Measured properties

| composition | formation enthalpy [kcal/mol], measured |
|---|---|
| CaUO4 (298 K) | -478 |
| FeAl3 (298 K) | -25 |